According to lab measurements, Pr (β) has a Curie temperature of 9 K.
In the laboratory, LiZn0.5Mn1.5O4 (powder, spinel) shows a Curie temperature of 22 K.
According to lab measurements, LaFe10.98Co0.22Si1.8 (Fm-3c, NaZn13 type) has a Curie temperature of 242 K.
In the laboratory, Tb0.834Y0.166 shows a Curie temperature of 100 K.
According to lab measurements, Ni0.585Fe0.39Mn0.025 has a Curie temperature of 852 K.
According to lab measurements, CrBr3 (approximate value) has a Curie temperature of 35 K.
In the laboratory, HoRh4B4 shows a Curie temperature of 6.6 K.
In the laboratory, La0.75Sr0.25MnO3 (approximate) shows a Curie temperature of 340 K.